Reported measurements

When Pb4SCl6 (orthorhombic) is measured, the unit cell is a = 4.23 Å, b = 14.96 Å, c = 9.22 Å.
Researchers measured NaAlSi2O6(H2O) (S6_1 type) and found that its unit cell is a = 13.71 Å.
Researchers measured Mo2.065S3 (powder, monoclinic subcell, 300 K) and found that its unit cell is a = 6.09 Å, b = 3.21 Å, c = 8.63 Å.
Researchers measured FeSi2 (P4/mmm, tetragonal) and found that its unit cell is a = 2.68 Å, c = 5.18 Å.